| formula | heat of adsorption [kJ/mol], measured |
|---|---|
| Pt (film, propylene, for C3H6) | 176 |
| Pd ((100) face, flat surface, zero coverage limit, for Xe) | 36.8 |